Laboratory data

## XeO3 (solid)
Experimental results
formation enthalpy: 399 kJ/mol

## RbN3
Experimental results
formation enthalpy: -0.39 kJ/mol

## Al2Si4O10(OH)2 (pyrophyllite, 298.15 K)
Experimental results
formation enthalpy: -5643.3 kJ/mol

## CdTe (298 K)
Experimental results
formation enthalpy: -92.5 kJ/mol